Some typical values of the band gap are 0.2 eV for Sb₂Os and 0 eV for LaOs₂.